Task: give the experimental result for Hg5In2Te8 (F-43m, 77 K).
Answer: elastic constant C11 50.2 GPa

Q: What elastic constant C11 has been measured for ZnS (P63mc, wurtzite (2H), 298 K)?
A: 124 GPa.

Task: give the experimental result for CdS.
Answer: elastic constant C11 79 GPa

Q: What elastic constant C11 has been measured for Eu3Fe5O12 (garnet, 300 K)?
A: 251 GPa.

Task: give the experimental result for Cu (Fm-3m, fcc).
Answer: elastic constant C11 168.4 GPa

Q: What elastic constant C11 has been measured for NiAl?
A: 212 GPa.

Task: give the experimental result for Rb (78 K).
Answer: elastic constant C11 3.25 GPa

Task: give the experimental result for Si (Fd-3m, diamond).
Answer: elastic constant C11 164.9 GPa

Q: What elastic constant C11 has been measured for Ta (Im-3m, bcc, 298 K)?
A: 266 GPa.

Q: What elastic constant C11 has been measured for H2O (ice (hexagonal))?
A: 13.7 GPa.

Task: give the experimental result for Fe0.83Ga0.17.
Answer: elastic constant C11 225 GPa

Task: give the experimental result for Cu0.969Al0.031 (α, adiabatic, 298 K).
Answer: elastic constant C11 168 GPa